Laboratory data

Experiments find that Cu (wire, from specific gravity) has a density of 8.9 g/cm³.
Experiment gives Be3Al2Si6O18 (P6/mcc, beryl, Linde hydrothermal synthetic emerald, Cr-doped) a density of 2.7 g/cm³.